Measured properties

compound	magnetic order (measured)
CrSBr (Pmmn, bulk, A-type)	antiferromagnetic
MnBr2(H2O)4 (P21/c)	antiferromagnetic
LuNiO3	antiferromagnetic
TbSr2Cu2.69Mo0.31O7 (Tb ordering, coexists with superconductivity)	antiferromagnetic
NiPS3 (zigzag in layer)	antiferromagnetic
Er3Al2	antiferromagnetic
FePt (equiatomic alloy)	ferromagnetic
Fe3Al (ordered bcc)	ferromagnetic
NaMnF3 (orthorhombic perovskite, canted, weak ferromagnetic moment)	antiferromagnetic
Pb(Fe0.5Nb0.5)O3 (with weak ferromagnetism at low temperature)	antiferromagnetic
Mn (I-43m, α, complex triangular structure)	antiferromagnetic
Tm (P63/mmc, hcp, 4, 3, 4, 3 structure, 4 K)	ferrimagnetic
NaNiF3 (Pnma, GdFeO3 type, G-type, weak ferromagnetism from canting)	antiferromagnetic
Y2CrMnO6 (Pnma)	ferrimagnetic
SrCuO2 (one-dimensional chain antiferromagnet)	antiferromagnetic
CrAs (polycrystal, orthorhombic)	antiferromagnetic